Values from experiment

Q: What spin-orbit splitting of the valence band has been measured for ZnTe (F-43m, zincblende)?
A: 0.97 eV.

Q: What spin-orbit splitting of the valence band has been measured for ZnTe (cubic)?
A: 0.91 eV.

Q: What spin-orbit splitting of the valence band has been measured for InSb (F-43m, zincblende, low temperature)?
A: 0.81 eV.

Q: What spin-orbit splitting of the valence band has been measured for CsF?
A: 0.1 eV.

Q: What spin-orbit splitting of the valence band has been measured for AgGaTe2 (I-42d, chalcopyrite, from observed A, B, C transitions via quasi-cubic model, 77 K)?
A: 0.84 eV.

Task: give the experimental result for AgInSe2 (300 K).
Answer: spin-orbit splitting of the valence band 0.3 eV

Q: What spin-orbit splitting of the valence band has been measured for CuInS2 (I-42d, chalcopyrite, from observed A, B, C transitions via quasi-cubic model)?
A: -0.02 eV.

Q: What spin-orbit splitting of the valence band has been measured for SbI3 (R-3, from separation of n=1 exciton peaks)?
A: 0.37 eV.

Q: What spin-orbit splitting of the valence band has been measured for Si (0 K)?
A: 0.04 eV.

Task: give the experimental result for CdSnP2 (I-42d, chalcopyrite, from observed transition splittings, crystal field separated).
Answer: spin-orbit splitting of the valence band 0.1 eV

Task: give the experimental result for Si.
Answer: spin-orbit splitting of the valence band 0.045 eV

Task: give the experimental result for CuGaSe2 (derived from A, B, C exciton energies).
Answer: spin-orbit splitting of the valence band 0.227 eV

Q: What spin-orbit splitting of the valence band has been measured for CdSnAs2 (I-42d, chalcopyrite, 300 K)?
A: 0.48 eV.

Task: give the experimental result for GaSb (F-43m, zincblende).
Answer: spin-orbit splitting of the valence band 0.82 eV

Q: What spin-orbit splitting of the valence band has been measured for ZnGeP2 (I-42d, chalcopyrite, 300 K)?
A: 0.09 eV.

Task: give the experimental result for CuInS2 (I-42d, roquesite, 300 K).
Answer: spin-orbit splitting of the valence band -0.02 eV

Q: What spin-orbit splitting of the valence band has been measured for CdSe (P63mc, wurtzite, low temperature)?
A: 0.42 eV.

Task: give the experimental result for InAs (1.5 K).
Answer: spin-orbit splitting of the valence band 0.38 eV

Q: What spin-orbit splitting of the valence band has been measured for Sn (α)?
A: 0.8 eV.

Q: What spin-orbit splitting of the valence band has been measured for KI?
A: 1.34 eV.

Task: give the experimental result for CuGaTe2 (I-42d, chalcopyrite, from interband transitions, quasi-cubic model).
Answer: spin-orbit splitting of the valence band 0.6 eV

Q: What spin-orbit splitting of the valence band has been measured for Ge (low temperature)?
A: 0.297 eV.

Q: What spin-orbit splitting of the valence band has been measured for ZnSe (F-43m, zincblende)?
A: 0.45 eV.

Q: What spin-orbit splitting of the valence band has been measured for InAs (F-43m, zincblende)?
A: 0.4 eV.